Reported measurements

- Ni0.964Co0.036Mn0.02Fe1.9O4 (polycrystal, corrected to X-ray density, 298 K): saturation magnetisation (measured) 0.341 T
- Sm1.2Lu1.8Fe5O12 (Ia-3d, garnet): saturation magnetisation (measured) 0.176 T
- Co (P63/mmc, hcp, spontaneous, 300 K): saturation magnetisation (measured) 1.78 T
- (Ni0.8Fe0.2)0.96Ho0.04 (film, 30 nm sputtered film on glass, Ta cap): saturation magnetisation (measured) 0.78 T
- NdFeO3 (weak ferromagnetism of canted antiferromagnet): saturation magnetisation (measured) 0.006195 T
- Fe0.879Si0.121 (polycrystal, rapidly quenched, 6.5 wt% Si): saturation magnetisation (measured) 1.8 T
- Gd2Fe14B (tetragonal, 300 K): saturation magnetisation (measured) 0.893 T
- Co89Fe9B2 (Fm-3m, film, fcc): saturation magnetisation (measured) 1.6 T
- MgFe2O4 (spinel, 0 K): saturation magnetisation (measured) 0.18 T
- CrI3 (1.5 K): saturation magnetisation (measured) 0.269 T
- Tm3Fe5O12 (Ia-3d, garnet, 300 K): saturation magnetisation (measured) 0.1431 T
- Gd2Fe14B (298 K): saturation magnetisation (measured) 0.83 T
- Bi0.45Y2.55Fe4Ga1O12 (film, garnet, epitaxial on (111) GGG, nominal composition): saturation magnetisation (measured) 0.031 T
- MnFe2O4 (Fd-3m, film, spinel, conventional pulsed laser deposition, inversion 20%): saturation magnetisation (measured) 0.33 T
- Y2Fe14B (300 K): saturation magnetisation (measured) 1.31 T
- CrCl3 (1.5 K): saturation magnetisation (measured) 0.388 T